composition, source, refractive index
"TiO2 (electronic long-wavelength limit, extrapolated from dispersion, in the basal plane)", experimental, 2.432
"Al2(SO4)3(H2O)18 (monoclinic, single value listed)", experimental, 1.474
"(NH4)4UO2(CO3)3 (at 589 nm, greatest principal value)", experimental, 1.625
"Sb3Al5O14(OH)2 (at 589 nm, bahianite, greatest principal value)", experimental, 1.92
"ZnSe (at 14000 nm, CVD material)", experimental, 2.376
"KH2AsO4 (at 600 nm, along c, 298 K)", experimental, 1.52
"Zn3(PO4)2(H2O)4 (at 589 nm, middle principal value)", experimental, 1.625
"K2HfF6 (monoclinic, least principal value)", experimental, 1.449
TiN (at 633 nm), experimental, 1.47
"CuSeO4(H2O)1 (at 589 nm, least principal value)", experimental, 1.708
"Mg(OH)2 (P-3m1, at 589 nm, brucite, in the basal plane)", experimental, 1.561
"Ag3AsS3 (at 1064 nm, proustite, along c)", experimental, 2.58